Experimental results

compound & method & transverse speed of sound [km/s] \\
\hline
Fe1.92Mg0.69Ca0.33Mn0.06Al2Si3O12 (Ia-3d, garnet, along [100]) & experiment & 4.82 \\
TlSr2PrCu2O7 (ceramic, 1212, corrected for porosity, 10 MHz, minor 1201 phase present, 80 K) & experiment & 2.03 \\
NaBi(MoO4)2 (scheelite type, polarised along [001], along [100]) & experiment & 2.1 \\
K (fast shear wave, zero magnetic field, along [110]) & experiment & 1.7 \\
MnO (isotropic average from elastic moduli, 400 K) & experiment & 3.53 \\
Ce & experiment & 1.34 \\
SiO2 (quartz, AC-cut, hypersound at 1 GHz, along AC-cut direction, 140 K) & experiment & 3.32 \\
Al (macroscopically isotropic) & experiment & 3.149 \\
Pb (298 K) & experiment & 0.69 \\
InAs (along [100], 293 K) & experiment & 2.64 \\
KCl (along [100], 293 K) & experiment & 1.78 \\
Ni (isotropic solid, 293 K) & experiment & 2.96 \\